Reported measurements

BiB3O6 (α, 298 K) | measured | elastic constant C35 -70 GPa
SiO2 (coesite) | measured | elastic constant C35 -39 GPa
CaMgSi2O6 (diopside) | measured | elastic constant C35 43 GPa